{"formula": "ZrCl3 (298 K)", "source": "lab-measured", "formation enthalpy [kcal/mol]": -171}
{"formula": "CrO2", "source": "lab-measured", "formation enthalpy [kcal/mol]": -143}
{"formula": "HfB (298 K)", "source": "lab-measured", "formation enthalpy [kcal/mol]": -47}
{"formula": "Ca2SiO4 (β, 298 K)", "source": "lab-measured", "formation enthalpy [kcal/mol]": -543.7}
{"formula": "Cr2O3", "source": "lab-measured", "formation enthalpy [kcal/mol]": -272}
{"formula": "MnO", "source": "lab-measured", "formation enthalpy [kcal/mol]": -90}
{"formula": "Al(OH)3", "source": "lab-measured", "formation enthalpy [kcal/mol]": -306.2}
{"formula": "Sb2O3 (298 K)", "source": "lab-measured", "formation enthalpy [kcal/mol]": -164.9}
{"formula": "CoO (298 K)", "source": "lab-measured", "formation enthalpy [kcal/mol]": -56.9}
{"formula": "KClO3", "source": "lab-measured", "formation enthalpy [kcal/mol]": -89.87}
{"formula": "NiO", "source": "lab-measured", "formation enthalpy [kcal/mol]": -61.5}
{"formula": "Mg3Si2O5(OH)4 (serpentine, 298 K)", "source": "lab-measured", "formation enthalpy [kcal/mol]": -1043}
{"formula": "ScCl3 (298 K)", "source": "lab-measured", "formation enthalpy [kcal/mol]": -220.7}
{"formula": "Ag2O (298 K)", "source": "lab-measured", "formation enthalpy [kcal/mol]": -7.2}
{"formula": "CaSO4 (anhydrite, 298 K)", "source": "lab-measured", "formation enthalpy [kcal/mol]": -343.3}
{"formula": "AgIO3 (298 K)", "source": "lab-measured", "formation enthalpy [kcal/mol]": -41.7}
{"formula": "SiO (amorphous)", "source": "lab-measured", "formation enthalpy [kcal/mol]": -103}
{"formula": "Nb2O4 (298 K)", "source": "lab-measured", "formation enthalpy [kcal/mol]": -387.8}
{"formula": "Al2S3 (298 K)", "source": "lab-measured", "formation enthalpy [kcal/mol]": -172.9}
{"formula": "MgCN2 (298 K)", "source": "lab-measured", "formation enthalpy [kcal/mol]": -61}
{"formula": "MgCrO4 (298 K)", "source": "lab-measured", "formation enthalpy [kcal/mol]": -321.1}
{"formula": "MoO2Cl2", "source": "lab-measured", "formation enthalpy [kcal/mol]": -173.1}
{"formula": "Sb2Te3 (free-energy function of solid estimated, 298 K)", "source": "lab-measured", "formation enthalpy [kcal/mol]": -12.6}
{"formula": "Co2Si (Pnma, Co2Si type, orthorhombic)", "source": "lab-measured", "formation enthalpy [kcal/mol]": -27.6}